Experimental results

When MnF2 (IV (orthorhombic high-pressure form), middle principal value) is measured, the refractive index is 1.5. When ZnSiP2 (I-42d, at 600 nm, in the basal plane, 300 K) is measured, the refractive index is 3.3. Researchers measured SiO2 (C2/c, at 589 nm, coesite, least principal value) and found that its refractive index is 1.6. When Ge (at 476.8 nm) is measured, the refractive index is 4.2. When Mg2OHPO4(H2O)3 (at 589 nm, least principal value) is measured, the refractive index is 1.5. When K2Ca4Al8(PO4)8(OH)10(H2O)9 (at 589 nm, englishite, in the basal plane) is measured, the refractive index is 1.6. Researchers measured C (Fd-3m, at 589 nm, diamond) and found that its refractive index is 2.4. Researchers measured Pb2As2O7 (at 589 nm, orthorhombic, middle principal value) and found that its refractive index is 2. Researchers measured CaMgSi2O6 (C2/c, at 589 nm, diopside, natural, near-pure, 0.12% Al2O3, 0.24% Fe2O3, middle principal value) and found that its refractive index is 1.7. Researchers measured CaSn(SiO3)3(H2O)2 (at 589 nm, stokesite, middle principal value) and found that its refractive index is 1.6. When ZnS (infrared optical material) is measured, the refractive index is 2.2. When (NH4)2Zn(SO4)2(H2O)6 (at 656 nm, middle principal value) is measured, the refractive index is 1.5. Researchers measured Rh (at 886 nm) and found that its refractive index is 3. When Se (in the basal plane, 300 K) is measured, the refractive index is 2.5. When Ca5(PO4)2SiO4 (at 589 nm, greatest principal value) is measured, the refractive index is 1.6. When ZrO2 (cubic) is measured, the refractive index is 2.2.